Values from experiment

compound	unit cell (lab-measured)
ZnFe2O4	a = 8.44 Å
Y0.5Al2.7Si9.3O0.9N15.1 (α-sialon (α-Si3N4 type), trigonal)	a = 7.829 Å, c = 5.708 Å
AlN (bulk)	a = 3.11 Å, c = 4.98 Å
TbTi2Ga4 (I4/mmm, YbMo2Al4 type)	a = 6.704 Å, c = 5.478 Å
K2PbCu(NO2)6 (cubic)	a = 10.6 Å
Bi4In2Pb4S13	a = 21.344 Å, b = 4.002 Å, c = 26.494 Å
Co2TiO4 (Fd-3m, ceramic, cubic spinel, slowly cooled from 1000 C)	a = 8.45 Å
Tb5Si3Ge (powder, Gd5Si4 type)	a = 7.441 Å, b = 14.65 Å, c = 7.723 Å
Na6Al6Si10O32(H2O)15 (zeolite P, pseudocubic cell)	a = 10.01 Å
TiC0.921 (1121 K)	a = 4.345 Å
KAg(CN)2 (P-31c, F5_10 type)	a = 7.39 Å, c = 17.58 Å
Cs4Si2S6 (monoclinic)	a = 9.869 Å, b = 7.138 Å, c = 11.323 Å